Values from experiment

Ag3SbS3 (pyrargyrite, white light, natural mineral, mean value) by measurement -> reflectance 29.6 %
PbF2 (at 72000 nm, reststrahlen peak maximum, 298 K) by measurement -> reflectance 86 %
Pd (at 400 nm, polished surface, 293 K) by measurement -> reflectance 46 %
CuS (at 589 nm, covellite, in the basal plane) by measurement -> reflectance 4.5 %
KCl (at 10600 nm, mainly polished surfaces, 298 K) by measurement -> reflectance 3 %
PbS (Fm-3m, at 470 nm, galena) by measurement -> reflectance 46.3 %
Cu2S (at 370 nm, chalcocite, mean over polished natural grains, unpolarised) by measurement -> reflectance 31.9 %
CuAgSe (at 580 nm, eucairite, R2, polished section) by measurement -> reflectance 37 %
Rh (Fm-3m, at 550 nm, fcc) by measurement -> reflectance 78 %
Al (at 800 nm) by measurement -> reflectance 88 %
Ni (at 10000 nm, polished, 293 K) by measurement -> reflectance 95.5 %
Cd (at 1060 nm, cast) by measurement -> reflectance 70.8 %
InP (F-43m, at 619.9 nm, zincblende, calculated from measured n and k) by measurement -> reflectance 31.7 %
Cu31S16 (P21/c, at 700 nm, djurleite, R1, lower of two polarisation values) by measurement -> reflectance 23.6 %
Al (film, at 546 nm, 500 A opaque film on glass) by measurement -> reflectance 91 %
Au (at 800 nm, polished mirror) by measurement -> reflectance 94.9 %
Pb4FeSb6S14 (at 546 nm, jamesonite, R2, maximum reflectance polarisation, in air) by measurement -> reflectance 44.2 %
Pt (film, at 200 nm) by measurement -> reflectance 27.2 %
Mo (at 260 nm) by measurement -> reflectance 61 %
Au (at 1000 nm, fcc) by measurement -> reflectance 98.1 %
Cu1.80S (at 540 nm, digenite) by measurement -> reflectance 21.6 %
Fe2O3 (R-3c, at 470 nm, hematite, in the basal plane) by measurement -> reflectance 31.5 %
FeAs2 (Pnnm, at 700 nm, loellingite, R2, polarised, natural mineral) by measurement -> reflectance 48.9 %
Pt7Cu (Fm-3m, at 470 nm, kitagohaite, Ca7Ge type) by measurement -> reflectance 63.2 %